Laboratory data

formula	activation energy of diffusion (lab-measured) [kcal/mol]
SiO2 (amorphous, silica glass, for O2, 1223 to 1353 K)	27
Au (chemical diffusion, dilute, for H, 773 to 1213 K)	5.64
Ag (volume diffusion, for Ag)	45
Ti (polycrystal, β, higher-energy term of two listed, for Mo, 1173 to 1873 K)	73
Na (Im-3m, bcc, high-temperature term of two-exponential fit, for Na)	10.6
Th (polycrystal, β, for Ni)	9.1
ZrNaH(PO4)2(H2O)5 (powder, self-diffusion, low-temperature stage, for Na)	7.2
SiC (α, doped with 600 ppm Al, for C, along c, 2126 to 2333 K)	141
Ni (chemical diffusion, up to solubility limit, for C, 1003 to 1293 K)	40.2
U (γ, chemical diffusion, for Fe, 1063 to 1273 K)	32
PbSe (Fm-3m, rock-salt, doped with 0.5 mol% Ag2Se, for Pb, 673 to 1073 K)	12.7
Co0.891Ni0.109 (for Ni, 1137 to 1321 K)	65.6
Fe (α, paramagnetic, for Fe)	57.3
Pb0.66Tl0.34 (for Tl, 480 to 598 K)	23.12
Cr0.218Ni0.782 (for Cr)	59.5
Mo (chemical diffusion, for N, 1573 to 2273 K)	26